Values from experiment

## Y2Fe14BH2.56 (K1, 293 K)
Experimental results
magnetic anisotropy constant: 0.45 MJ/m³